compound	unit cell (lab-measured)
VSi2 (P6422, C40)	a = 4.573 Å, c = 6.374 Å